Measurements on PbO (P4/nmm, litharge, 298.15 K) yield a formation enthalpy of -219.4 kJ/mol.